Laboratory data

As measured, InP is found to have a Knoop hardness of 540 kgf/mm².
Ge ((111) face, 25 g load) was studied experimentally, and its Knoop hardness equals 845 kgf/mm².
Al2O3 (ceramic, grain size 10-12 microns) was studied experimentally, and its Knoop hardness equals 1523 kgf/mm².
As measured, SiC (P63mc, (10-10) face, 6H, 100 g load, indenter parallel to c axis) is found to have a Knoop hardness of 2129 kgf/mm².